formula & method & cohesive energy [kcal/mol] \\
\hline
Al (fcc, sublimation enthalpy to monatomic gas, 298.15 K) & experiment & 78.8 \\
Sn (tabulated as atomization energy of the element) & experiment & 72 \\
Mo (enthalpy of formation of gaseous atoms, 298 K) & experiment & 158 \\
Cd (heat of atomization from standard state, 298 K) & experiment & 27 \\
LiI & experiment & 128 \\
AlF3 (298 K) & experiment & 510 \\
LiI (six-coordinate structure) & experiment & 128 \\
Mg (enthalpy of atomization at 298 K, 298 K) & experiment & 35 \\
K (sublimation energy of the metal) & experiment & 21.5 \\
Ho (P63/mmc, hcp, enthalpy of atomization, 298 K) & experiment & 71.7 \\
Na (heat of atomization at 25 C, 298 K) & experiment & 25.9 \\
Y (enthalpy of atomization at 300 K, 300 K) & experiment & 98 \\
Ba (enthalpy of atomisation at 298 K, 298 K) & experiment & 42.5 \\
V (heat of sublimation at 25 C, 298 K) & experiment & 120 \\
Li (sublimation enthalpy at 298 K, 298 K) & experiment & 37 \\
Dy (enthalpy of formation of monatomic gas at 0 K, 0 K) & experiment & 70.04 \\
Au (Fm-3m, ccp, enthalpy of atomization, 298 K) & experiment & 88.3 \\
Co (α, heat of sublimation at 25 C, 298 K) & experiment & 105 \\
Ru (heat of atomization) & experiment & 154.9 \\
Li (enthalpy of atomisation at 298 K, 298.15 K) & experiment & 38.41 \\
Ti (sublimation enthalpy at 298 K, 298 K) & experiment & 112.6 \\
Rb2S (298 K) & experiment & 192 \\
Ho (hexagonal close-packed, heat of sublimation at 25 C, 298 K) & experiment & 71.7 \\
Mg (atomisation enthalpy at 300 K, 300 K) & experiment & 36 \\